When Pu (293 K) is measured, the resistivity is 143 μΩ cm.
Researchers measured Al (99.5% purity, 293 K) and found that its resistivity is 2.7 μΩ cm.
Researchers measured Nb (1800 K) and found that its resistivity is 65 μΩ cm.
When ZrC (1273 K) is measured, the resistivity is 137 μΩ cm.
When Li (heading says room temperature, text says near 0 C) is measured, the resistivity is 8.8 μΩ cm.
When Cs (conductivity, solid, 273 K) is measured, the resistivity is 18 μΩ cm.
Researchers measured Ni4Mo (polycrystal, fcc, short-range ordered, short-range ordered, on cooling at 60 C/min from 1300 C, 923 K) and found that its resistivity is 151 μΩ cm.
Researchers measured As (273 K) and found that its resistivity is 24 μΩ cm.